formula, source, refractive index
"(UO2)(MoO4)(H2O)4 (at 589 nm, umohoite, greatest principal value)", measured, 1.915
"As2S3 (amorphous, at 589 nm)", measured, 2.58
"RbH2PO4 (at 633 nm, in the basal plane)", measured, 1.5053
"Ag (film, at 582 nm)", measured, 0.05
"(NH4)2GeF6 (P-3m1, at 589 nm, trigonal, along c)", measured, 1.425
"Si3N4 (film, at 546 nm)", measured, 2
"Ca2ZnSi2O7 (at 589 nm, hardystonite, along c)", measured, 1.657
"KAlSiO4 (at 589 nm, kalsilite, natural crystal, about 95% K end-member, in the basal plane)", measured, 1.539